Values from experiment

Experiment gives Fe0.8Co0.2 a saturation moment per atom of 2.42 μB.